Task: give the experimental result for MnO(OH) (manganite, mean of range 367-766).
Answer: Vickers hardness 565 kgf/mm²

Q: What Vickers hardness has been measured for Tb ((10-10) face)?
A: 30 kgf/mm².

Q: What Vickers hardness has been measured for Rh (Fm-3m, fcc, annealed, 298 K)?
A: 102 kgf/mm².

Task: give the experimental result for Ni (film, electrodeposited from sulfamate-chloride bath).
Answer: Vickers hardness 190 kgf/mm²

Task: give the experimental result for W2B5 (film, boride layer grown by boriding the metal).
Answer: Vickers hardness 2660 kgf/mm²

Q: What Vickers hardness has been measured for CaMn2O4 (marokite, average micro-indentation value)?
A: 800 kgf/mm².

Q: What Vickers hardness has been measured for Co (99.98% Co, zone refined, 293 K)?
A: 253 kgf/mm².

Q: What Vickers hardness has been measured for CoCrFeNi (Fm-3m, polycrystal, fcc, approximate value, as-built by plasma arc additive manufacturing)?
A: 139 kgf/mm².

Task: give the experimental result for Si3N4 (ceramic, HV10 load).
Answer: Vickers hardness 1600 kgf/mm²

Q: What Vickers hardness has been measured for Co75Si15B10 (amorphous, approximate value)?
A: 1000 kgf/mm².

Q: What Vickers hardness has been measured for Ru (cph, annealed)?
A: 240 kgf/mm².

Task: give the experimental result for FeB2 (microhardness of phase grains in Fe-B alloy).
Answer: Vickers hardness 2750 kgf/mm²

Task: give the experimental result for Pt0.747Ir0.253 (annealed).
Answer: Vickers hardness 240 kgf/mm²

Q: What Vickers hardness has been measured for MgAl2O4 (ceramic, spinel, doped with 0.09 at.% Co, 2000 g load, SPS and HIP, 8.2 micron grains)?
A: 1330 kgf/mm².

Task: give the experimental result for Ni (film, as electrodeposited, Watts bath pH 5.0).
Answer: Vickers hardness 150 kgf/mm²

Task: give the experimental result for Al2O3 (298 K).
Answer: Vickers hardness 2600 kgf/mm²

Task: give the experimental result for TiN (film, approximate, microhardness).
Answer: Vickers hardness 2300 kgf/mm²

Task: give the experimental result for Ni75Si8B17 (amorphous).
Answer: Vickers hardness 860 kgf/mm²

Q: What Vickers hardness has been measured for NbB2 (film, boride layer grown by boriding the metal)?
A: 2200 kgf/mm².

Task: give the experimental result for Mg.
Answer: Vickers hardness 50 kgf/mm²

Q: What Vickers hardness has been measured for V (99.8% purity starting material)?
A: 60 kgf/mm².

Q: What Vickers hardness has been measured for TiSi2 (Fddd, C54)?
A: 1039 kgf/mm².

Task: give the experimental result for TaC.
Answer: Vickers hardness 1600 kgf/mm²

Q: What Vickers hardness has been measured for Mg85Y10Cu5 (amorphous, melt-spun metallic glass)?
A: 205 kgf/mm².